Values from experiment

Q: What bulk plasmon energy has been measured for Na (film, film on quartz substrate)?
A: 5.4 eV.

Q: What bulk plasmon energy has been measured for SiC (same value given for alpha and beta)?
A: 22 eV.